formula, source, Young's modulus [GPa]
Ba8Cu5Si6Ge35 (298 K), lab-measured, 103
"Th (Fm-3m, fcc)", lab-measured, 79
"C (Fd-3m, diamond, indenter)", lab-measured, 1140
W (300 K), lab-measured, 409
"Ti (polycrystal, commercially pure, selective laser melted)", lab-measured, 102
"ZrO2 (ceramic, hot isostatically pressed engineering zirconia)", lab-measured, 220
H2O (ice), lab-measured, 10
"Al2O3 (ceramic, >99% Al2O3, mean of various manufacturers)", lab-measured, 380
"GeO2 (amorphous, 298 K)", lab-measured, 43
"Pt (99.9% Pt, 1173 K)", lab-measured, 126
"Ni0.51Ti0.49 (polycrystal, austenite, uniaxial loading, strain up to 0.001, 322.5 K)", lab-measured, 68
"ZrBe13 (Fm-3c, D2_3)", lab-measured, 289
"SiC (ceramic, hot pressed)", lab-measured, 453
"LaPdBi (polycrystal, half-Heusler)", lab-measured, 83
"Cu (polycrystal, drawn wire)", lab-measured, 123
"Ta (polycrystal, technically pure, vacuum-arc melted, 1970 K)", lab-measured, 149
"B (amorphous, in tension)", lab-measured, 440
W (298 K), lab-measured, 406
"Mg (polycrystal, cast block, average over directions)", lab-measured, 42
Al (along [100]), lab-measured, 63
"Cu (fully annealed bulk, 300 K)", lab-measured, 132
"Cu (oxygen-free C10100, annealed)", lab-measured, 110
"SiC (ceramic, sintered, typical value, 293 K)", lab-measured, 411
Y3Al5O12 (Tm-doped laser crystal), lab-measured, 310
"WSe2 (suspended flake, 5 layers, in the basal plane)", lab-measured, 170
Ag3Sn (296 K), lab-measured, 99
La (298 K), lab-measured, 37
Cd (hcp), lab-measured, 63
Cu (along [100]), lab-measured, 68
ZnS (CVD material), lab-measured, 75
"Mo (polycrystal, 298 K)", lab-measured, 323
BaTiO3 (298 K), lab-measured, 125